composition, source, melting point [°C]
LiCl, lab-measured, 607